{"formula": "KF (cubic)", "source": "experimental", "zone-centre LO phonon [cm⁻¹]": 326}
{"formula": "LiCl", "source": "experimental", "zone-centre LO phonon [cm⁻¹]": 435}
{"formula": "ZnO (P63mc, film, wurtzite, E1, three-layer nanocrystalline film)", "source": "experimental", "zone-centre LO phonon [cm⁻¹]": 585.06}
{"formula": "NaI (Fm-3m)", "source": "experimental", "zone-centre LO phonon [cm⁻¹]": 181}
{"formula": "CuBr", "source": "experimental", "zone-centre LO phonon [cm⁻¹]": 169}
{"formula": "InAs (F-43m, zinc blende, 300 K)", "source": "experimental", "zone-centre LO phonon [cm⁻¹]": 238.6}
{"formula": "GaN (E1)", "source": "experimental", "zone-centre LO phonon [cm⁻¹]": 741}
{"formula": "CdS (P63mc, wurtzite, E1, bulk)", "source": "experimental", "zone-centre LO phonon [cm⁻¹]": 305}
{"formula": "AlAs (F-43m, film, zinc blende, 0.5 um layer on GaAs, 37 K)", "source": "experimental", "zone-centre LO phonon [cm⁻¹]": 404}
{"formula": "ZnO (A1, approximate, 0.2-0.8 at.% Mn-implanted, annealed at 700 °C)", "source": "experimental", "zone-centre LO phonon [cm⁻¹]": 575}
{"formula": "AgBr", "source": "experimental", "zone-centre LO phonon [cm⁻¹]": 132}
{"formula": "InN (P63mc, wurtzite, E1)", "source": "experimental", "zone-centre LO phonon [cm⁻¹]": 592}
{"formula": "ZnO (E1, in the basal plane)", "source": "experimental", "zone-centre LO phonon [cm⁻¹]": 589}
{"formula": "ZnSe (F-43m, film)", "source": "experimental", "zone-centre LO phonon [cm⁻¹]": 255}
{"formula": "ZnS (ZnS structure)", "source": "experimental", "zone-centre LO phonon [cm⁻¹]": 350}
{"formula": "CdS (hexagonal, E1, in the basal plane, 298 K)", "source": "experimental", "zone-centre LO phonon [cm⁻¹]": 305}
{"formula": "AlN (P63mc, wurtzite, E1)", "source": "experimental", "zone-centre LO phonon [cm⁻¹]": 916.3}
{"formula": "InN (P63mc, wurtzite, A1, 647 nm excitation, 300 K)", "source": "experimental", "zone-centre LO phonon [cm⁻¹]": 592}
{"formula": "Mg2Si (free-carrier Drude term subtracted, 80 K)", "source": "experimental", "zone-centre LO phonon [cm⁻¹]": 354}
{"formula": "GaN (P63mc, film, wurtzite, E1, 2 um film on sapphire, 298 K)", "source": "experimental", "zone-centre LO phonon [cm⁻¹]": 743}
{"formula": "CdS0.27Se0.73 (lower of two modes, polarization not determined)", "source": "experimental", "zone-centre LO phonon [cm⁻¹]": 206}
{"formula": "SiC (F-43m, film, 3C, as-grown 12.8 um epilayer on Si (001), biaxially strained, approximate, 298 K)", "source": "experimental", "zone-centre LO phonon [cm⁻¹]": 972}
{"formula": "CdS (P63mc, wurtzite, A1)", "source": "experimental", "zone-centre LO phonon [cm⁻¹]": 304}
{"formula": "NaF (cubic)", "source": "experimental", "zone-centre LO phonon [cm⁻¹]": 418}
{"formula": "CdS0.27Se0.73 (E1, lower of two modes, in the basal plane)", "source": "experimental", "zone-centre LO phonon [cm⁻¹]": 207.7}
{"formula": "CaF2 (Fm-3m, fluorite, 200 K)", "source": "experimental", "zone-centre LO phonon [cm⁻¹]": 468}
{"formula": "CaO (Fm-3m, NaCl type)", "source": "experimental", "zone-centre LO phonon [cm⁻¹]": 587}
{"formula": "LiCl (derived from TO frequency and measured dielectric constants)", "source": "experimental", "zone-centre LO phonon [cm⁻¹]": 398}
{"formula": "NiO (black NiO, 298 K)", "source": "experimental", "zone-centre LO phonon [cm⁻¹]": 560}
{"formula": "CoO (Fm-3m, NaCl type)", "source": "experimental", "zone-centre LO phonon [cm⁻¹]": 520}
{"formula": "SiC (wurtzite, E1, in the basal plane)", "source": "experimental", "zone-centre LO phonon [cm⁻¹]": 970}
{"formula": "CaO (Fm-3m, rocksalt)", "source": "experimental", "zone-centre LO phonon [cm⁻¹]": 570}